Experiments find that Pt0.826Rh0.174 (polycrystal, annealed wire, 77 K) has a resistivity of 11.9 μΩ cm.